By experiment, one obtains for InLa3 (Pm-3m, ordered Cu3Au type) a unit cell of a = 5.075 Å. By experiment, one obtains for Er(Fe0.89Mo0.11)12 (I4/mmm, ThMn12 type) a unit cell of a = 8.5 Å, c = 4.772 Å.